Experimental results

Q: What bond length has been measured for FeAs2 (Pnnm, marcasite type, for As-As)?
A: 2.5 Å.

Q: What bond length has been measured for Ti (for Ti-Ti)?
A: 2.9 Å.

Task: give the experimental result for H2Ta6Cl18(H2O)6 (bridging Cl, for Ta-Cl).
Answer: bond length 2.4 Å

Q: What bond length has been measured for BaFe12O19 (P63/mmc, magnetoplumbite, trigonal bipyramidal Fe(2)-O(3), for Fe-O)?
A: 1.9 Å.

Task: give the experimental result for Bi2O3 (α (bismite), shortest distance, Bi2 site, for Bi-O).
Answer: bond length 2.1 Å

Q: What bond length has been measured for Ca3Mn(OH)6(SO4)2(H2O)3 (despujolsite, Mn-OH bond, for Mn-O)?
A: 1.9 Å.

Task: give the experimental result for NH4HSO4 (P21/c, I, monoclinic, S(2)-O(8), for S-O).
Answer: bond length 1.5 Å

Task: give the experimental result for Cu(NaSO4)2(H2O)2 (short equatorial bonds of elongated CuO6 octahedron, for Cu-O).
Answer: bond length 2 Å

Task: give the experimental result for RbNiF3 (P63/mmc, 6H, Rb(2)-F(1), three bonds, for Rb-F).
Answer: bond length 2.9 Å

Task: give the experimental result for Fe3(SO4)4(H2O)14 (P-1, roemerite, S(1)-O(2), for S-O).
Answer: bond length 1.5 Å

Q: What bond length has been measured for Cu (Fm-3m, fcc, for Cu-Cu)?
A: 2.5 Å.

Q: What bond length has been measured for Li8Zn2Ge3 (trigonal R3c, shorter of two non-equivalent bonds, for Zn-Ge)?
A: 2.5 Å.